Measured properties

As measured, Zr (tabulated as surface binding energy, taken equal to cohesive energy) is found to have a cohesive energy of 6.25 eV per atom.
As measured, Al (Fm-3m, fcc, sublimation enthalpy at 298 K, 298 K) is found to have a cohesive energy of 3.2545 eV per atom.
Zr (standard sublimation enthalpy) was studied experimentally, and its cohesive energy equals 6.32 eV per atom.
As measured, KCl (Fm-3m, NaCl type) is found to have a cohesive energy of 3.36 eV per atom.
WB (tetragonal, atomization energy from thermochemical data at 298 K, 298 K) was studied experimentally, and its cohesive energy equals 7.73 eV per atom.
Ba was studied experimentally, and its cohesive energy equals 1.81 eV per atom.
B (sublimation heat at 300 K, 300 K) was studied experimentally, and its cohesive energy equals 5.6 eV per atom.
As measured, Ag (fcc, sublimation energy) is found to have a cohesive energy of 2.85 eV per atom.
As measured, CaO (cubic, 0 K) is found to have a cohesive energy of 5.5045 eV per atom.
Ge (four-coordinate structure) was studied experimentally, and its cohesive energy equals 3.9 eV per atom.
HgI2 was studied experimentally, and its cohesive energy equals 1.31 eV per atom.
As measured, Rb (heat of sublimation to atoms) is found to have a cohesive energy of 0.84 eV per atom.
As measured, I (standard sublimation enthalpy, 298 K) is found to have a cohesive energy of 1.107 eV per atom.
As measured, Ca (heat of sublimation) is found to have a cohesive energy of 1.83 eV per atom.
As measured, Au (heat of vaporisation to atoms) is found to have a cohesive energy of 3.82 eV per atom.
As measured, Ne (solid, corrected to 0 K, 0 K) is found to have a cohesive energy of 0.022 eV per atom.
Ir (standard enthalpy of sublimation) was studied experimentally, and its cohesive energy equals 6.874 eV per atom.
As measured, V (Im-3m, bcc, sublimation enthalpy at 298 K, 298 K) is found to have a cohesive energy of 5.32 eV per atom.
As measured, Co (heat of vaporisation to atoms) is found to have a cohesive energy of 4.44 eV per atom.
As measured, MgI2 is found to have a cohesive energy of 2.52 eV per atom.
I (enthalpy of atomisation at 0 K, 0 K) was studied experimentally, and its cohesive energy equals 1.111 eV per atom.
As measured, ZnCl2 is found to have a cohesive energy of 2.73 eV per atom.
NaI was studied experimentally, and its cohesive energy equals 2.55 eV per atom.
As measured, BeO (atomization enthalpy at 298 K, from measured heats, 298 K) is found to have a cohesive energy of 6.07 eV per atom.
Mg was studied experimentally, and its cohesive energy equals 1.57 eV per atom.
As measured, Rb (bcc) is found to have a cohesive energy of 0.85 eV per atom.
Li (Im-3m, bcc) was studied experimentally, and its cohesive energy equals 1.7 eV per atom.
As measured, Mn (tabulated as surface binding energy, taken equal to cohesive energy) is found to have a cohesive energy of 2.92 eV per atom.
Th (Fm-3m, fcc) was studied experimentally, and its cohesive energy equals 6.2 eV per atom.
As measured, Ba (standard sublimation enthalpy) is found to have a cohesive energy of 1.86 eV per atom.
Cl (orthorhombic) was studied experimentally, and its cohesive energy equals 1.4 eV per atom.
As measured, K (sublimation enthalpy) is found to have a cohesive energy of 0.93 eV per atom.